Experimental results

composition	thermal conductivity (experimental) [W/(m K)]
TiO2 (tetragonal, along a, 300 K)	7.4
TaS2 (α)	4.6
NH4Cl (polycrystal, solid, pressed at 8000 atm, 273 K)	2.5
Cu (commercial purity, oxygen-bearing, 940 K)	339
MgAl2O4 (Fd-3m, spinel, 0% porosity, 473 K)	13
Al2O3 (ceramic, 99.7% alumina, bulk density 3.88 g/cm3, 473 K)	20.9
Au (200 K)	327
Yb0.35Co4Sb12 (polycrystal, skutterudite, n-type, nanograined, ball-milled and hot-pressed, 298 K)	2.7
SiC (ceramic, engineering ceramic)	150
Sb (293 K)	22.53
SiO2 (amorphous, IR grade)	1.255
NbC (cubic)	18.4
W2C (hexagonal densely packed)	30.1
Cu (RRR=100, 200 K)	407
Pd (100 K)	77
Lu (smoothed by polynomial fit, 298 K)	16.413
Rh (total, at twice the Debye temperature)	128
Cu (0.1% impurities, 473 K)	372
AlN (ceramic, commercial sintered ceramic)	180
S (100 K)	0.56
SiO2 (amorphous, 273 K)	1.389
Y3Al5O12 (Ia-3d, garnet, Nd-doped laser crystal, 293 K)	13.4
Al (811 K)	230
Hf0.6Zr0.4NiSn0.995Sb0.005 (polycrystal, half-Heusler, lattice part, spark plasma sintered, 298 K)	3.09
Al2SiO5 (kyanite, 293 K)	14.16
Au (398 K)	312
GaAs (300 K)	56
C (monolayer, graphene, single layer supported on SiO2/Si substrate, in the basal plane, 298 K)	600
W	187
Ag (Fm-3m, fcc, 300 K)	429
HfB2 (ceramic, corrected to full density, approximate, reaction SPS, 673 K)	103
SiO2 (quartz, in the basal plane, 773 K)	3.6